- GaAs (high purity, 300 K): electron mobility (experimental) 8500 cm²/(V s)
- Zn0.9Mg0.1Ga2O4 (6e+17 carriers per cm³, spinel, n-type, melt-grown, maximum value, Hall, 298 K): electron mobility (experimental) 31 cm²/(V s)
- Ba8.00Ga8.19Al7.57Sn30.2 (I-43m, 4.5e+19 carriers per cm³, type-VIII clathrate, n-type, Hall, 300 K): electron mobility (experimental) 33 cm²/(V s)
- Cu3AsS4 (Pmn21, 7.8e+19 carriers per cm³, enargite, n-type, Hall, 300 K): electron mobility (experimental) 0.008 cm²/(V s)
- Pb0.99Gd0.01Te (2.5e+17 carriers per cm³, nominal Gd content, approximate value, Hall, 4.2 K): electron mobility (experimental) 4000000 cm²/(V s)
- AgInSe2 (5e+17 carriers per cm³, n-type, annealed under minimal Se pressure, 300 K): electron mobility (experimental) 600 cm²/(V s)
- CuInS2 (5e+15 carriers per cm³, n-type, compensated, maximum of mobility versus temperature, 310 K): electron mobility (experimental) 95 cm²/(V s)
- ZnO (4e+16 carriers per cm³, n-type, nominally undoped, melt grown, approximate typical value, 298 K): electron mobility (experimental) 230 cm²/(V s)
- SiC (P63mc, 6H, along a): electron mobility (experimental) 370 cm²/(V s)
- PbTe (impurity-free, nondegenerate, Hall, 300 K): electron mobility (experimental) 1400 cm²/(V s)
- Si (amorphous, hydrogenated a-Si:H, 298 K): electron mobility (experimental) 1 cm²/(V s)
- GaAs (film, 3e+15 carriers per cm³, MOCVD buffer layer): electron mobility (experimental) 6500 cm²/(V s)
- CdTe (near-intrinsic impurity level, 400 K): electron mobility (experimental) 750 cm²/(V s)
- HgBr0.5I1.5 (orthorhombic): electron mobility (experimental) 0.45 cm²/(V s)
- GaP (298 K): electron mobility (experimental) 150 cm²/(V s)
- ZnO (P63mc, film, wurtzite, Al-doped (AZO), n-type, magnetron sputtered at 0.6 Pa, Hall): electron mobility (experimental) 24 cm²/(V s)
- Cu (high-purity metal): electron mobility (experimental) 32 cm²/(V s)
- GaAs (Hall, 300 K): electron mobility (experimental) 8500 cm²/(V s)
- BaSnO3 (La-doped, highest value, degenerate, Hall, 2 K): electron mobility (experimental) 600 cm²/(V s)
- Bi1.04Cu1.05Se0.99Br0.01O (7.2e+18 carriers per cm³, n-type at this temperature, mixed conduction, Hall, 773 K): electron mobility (experimental) 1.5 cm²/(V s)
- SiC (R3m, 1.6e+17 carriers per cm³, 15R, n-type): electron mobility (experimental) 382 cm²/(V s)
- InN (film, 1.5e+17 carriers per cm³, grown by MBE on sapphire): electron mobility (experimental) 3280 cm²/(V s)
- In2O3 (film, 1.6e+20 carriers per cm³, W-doped, reactive plasma deposited, Hall): electron mobility (experimental) 89 cm²/(V s)
- AlSb (4.7e+16 carriers per cm³, n-type, Te-doped, Hall, 295 K): electron mobility (experimental) 200 cm²/(V s)